Measured properties

composition & method & linear thermal expansion coefficient [10⁻⁶/K] \\
\hline
LiAlSiO4 (β-eucryptite, average coefficient, along c) & experiment & -17.6 \\
Y2(MoO4)3 (orthorhombic, mean linear, 298 to 1073 K) & experiment & -9.36 \\
Cr2O3 (R-3c, corundum, above the Neel temperature, along c) & experiment & 5.1 \\
Te (along c, 293 K) & experiment & -1.6 \\
SiO2 (amorphous, 293 K) & experiment & 0.47 \\
NbC (cubic) & experiment & 7.4 \\
SiC (ceramic, α, sintered, 298 to 973 K) & experiment & 4 \\
WC (ceramic, sintered) & experiment & 3.8 \\
La1.92Ca0.08Zr2O7 (1273 K) & experiment & 8.8 \\
SiC (approximate, 298 K) & experiment & 3 \\
(ZrO2)0.98(Y2O3)0.02 (P42/nmc, tetragonal, along c, 298 to 873 K) & experiment & 10.54 \\
H2O (ice, 73 K) & experiment & 0.8 \\